Task: give the experimental result for MnSO4(H2O) (powder).
Answer: Curie-Weiss temperature -26 K

Task: give the experimental result for ZnCr2Se4 (high-temperature fit, field 100 Oe).
Answer: Curie-Weiss temperature 85 K